Measured properties

Pb0.988(Ti0.48Zr0.52)0.976Nb0.024O3 (ceramic, poled ceramic) by measurement -> piezoelectric coefficient e31 -5.4 C/m²
ZnS (hexagonal) by measurement -> piezoelectric coefficient e31 -0.014 C/m²
PbMn0.02Nb0.04Zr0.4512Ti0.4888O3 (film, effective thin-film e31,f; sputtered single-crystal film on MgO) by measurement -> piezoelectric coefficient e31 -12 C/m²
ZnO by measurement -> piezoelectric coefficient e31 -0.57 C/m²